When AlN (ceramic, sintered with 5 mass% Y2O3 at 1810 C, powder made with NH4F and H2, 3.31 g/cm3) is measured, the thermal conductivity is 160 W/(m K).
Researchers measured TiO2 (ceramic, 298 K) and found that its thermal conductivity is 8 W/(m K).